Measured properties

[measured] Ba(Cu0.5U0.5)O3 (tetragonal perovskite): unit cell = a = 8.18 Å, c = 8.84 Å
[measured] Fe2W (P63/mmc, λ, MgZn2 type, annealed at 1000 C): unit cell = a = 4.737 Å, c = 7.694 Å
[measured] CdSnO3 (R-3, ilmenite, 298 K): unit cell = a = 5.453 Å, c = 14.96 Å
[measured] TaCr2 (P63/mmc, C14): unit cell = a = 4.93 Å, c = 8.07 Å
[measured] Bi2Sr2CuO6 (Bi2201): unit cell = a = 5.361 Å, b = 5.37 Å, c = 24.369 Å
[measured] YbLu2Se4 (α, rhombohedral CaHo2Se4 type): unit cell = a = 4.03 Å, c = 20.47 Å
[measured] Bi2Sr2CaCu2O8 (film, 2212, approximate): unit cell = c = 30 Å
[measured] Tl1.1Ba1.88Ca1.90Cu3O9 (P4/mmm): unit cell = a = 3.853 Å, c = 15.913 Å
[measured] IrV (α): unit cell = a = 5.791 Å, b = 6.756 Å
[measured] Zr2K(PO4)3 (R-3c, rhombohedral): unit cell = a = 8.71 Å, c = 23.89 Å
[measured] ZrCr2 (P63/mmc, C14, unbaked): unit cell = c = 8.272 Å
[measured] CoS (P63/mmc, B8): unit cell = a = 3.374 Å, c = 5.188 Å
[measured] Zr5Si3 (P63/mcm, D8_8): unit cell = a = 7.89 Å, c = 5.56 Å
[measured] Sn24P19.3Br2.35I5.65 (clathrate-I): unit cell = a = 10.92 Å
[measured] AuSb2 (Pa-3, pyrite type): unit cell = a = 6.647 Å
[measured] Tb2TiO5 (powder, orthorhombic, 1373 K): unit cell = a = 10.478 Å, b = 11.308 Å, c = 3.774 Å
[measured] La3Ga5.5Nb0.5O14 (P321, langasite type, sample 2, slightly La- and O-deficient): unit cell = a = 8.229 Å, c = 5.127 Å
[measured] Li1.27Cr0.2Mn0.53O2 (R-3m, powder, α-NaFeO2 type): unit cell = a = 2.864 Å, c = 14.264 Å
[measured] BaNd2O4: unit cell = a = 10.592 Å, b = 3.606 Å, c = 12.458 Å
[measured] Rb2O (cubic): unit cell = a = 6.742 Å
[measured] Bi0.8Dy0.2FeO3 (R3c, ceramic, rhombohedral R3c, nominal composition, minority phase beside 81% Pnma): unit cell = a = 5.55 Å, c = 13.789 Å
[measured] ThHg3 (hexagonal): unit cell = a = 3.364 Å, c = 4.907 Å
[measured] Ti0.255Co0.745 (cubic TiCo3): unit cell = a = 3.618 Å
[measured] MnO (Fm-3m, NaCl type, 298 K): unit cell = a = 4.434 Å